Consider Nd4(GeS4)3, which has a band gap of 2.62 eV.

For Nd2O3, Eg = 4.6 eV.